[lab-measured] CoSi2 (high residual resistivity from defects, 298 K): resistivity = 17.2 μΩ cm
[lab-measured] Fe (commercial purity, 99.8% Fe): resistivity = 10 μΩ cm
[lab-measured] Cu (annealed, 99.90+% Cu, 293 K): resistivity = 1.724 μΩ cm
[lab-measured] Fe0.990Ni0.010 (273 K): resistivity = 10.9 μΩ cm
[lab-measured] Pa (α, bct, 300 K): resistivity = 15 μΩ cm
[lab-measured] Th (residual resistivity subtracted, 295 K): resistivity = 15.2 μΩ cm
[lab-measured] Cu (373 K): resistivity = 2.23 μΩ cm
[lab-measured] Pr (polycrystal, α, 298 K): resistivity = 70 μΩ cm